composition, source, grain-boundary energy [J/m²]
"Au (polycrystal, nonspecial (random) boundaries, 1123 K)", experimental, 0.36
"Pb (polycrystal, nonspecial (random) boundaries, 573 K)", experimental, 0.13
Au (high-angle grain boundary), experimental, 0.378
"Cu (general grain boundary, not twin)", experimental, 0.646
"Fe (Im-3m, bcc)", experimental, 0.8
Sn, experimental, 0.164
Pt (grain boundary), experimental, 1
"Pt (polycrystal, nonspecial (random) boundaries)", experimental, 0.78
"Pt (coherent twin boundary, 1573 K)", experimental, 0.11
"Ag (polycrystal, nonspecial (random) boundaries, 1173 K)", experimental, 0.36
"Ni (fcc, twin boundary)", experimental, 0.043
"Al (polycrystal, nonspecial (random) boundaries, 623 K)", experimental, 0.405
"Cu0.9943Sb0.0057 (polycrystal, average high-angle boundary, free energy, 1223 K)", experimental, 0.28
"Fe (polycrystal, γ, high-angle, 1373 K)", experimental, 0.79
"Cu0.2Au0.8 (high-angle boundary, 1123 K)", experimental, 0.32
"Cu0.9922Sb0.0078 (polycrystal, average high-angle boundary, free energy, 1223 K)", experimental, 0.32
"Co (fcc, high-angle, 1728 K)", experimental, 1.01
"Au0.8Cu0.2 (polycrystal, average high-angle boundary, free energy, 1123 K)", experimental, 0.32
"Al (polycrystal, fcc, general grain boundary, 723 K)", experimental, 0.324
"TiO2 (polycrystal, excess enthalpy, nanocrystalline, 76 nm grains)", experimental, 1.55
"Au (general grain boundary, 1273 K)", experimental, 0.378
"Pt (fcc, twin boundary on (111))", experimental, 0.161
Mo, experimental, 0.765
"Cu (general high-angle grain boundary, mean, 1223 K)", experimental, 0.623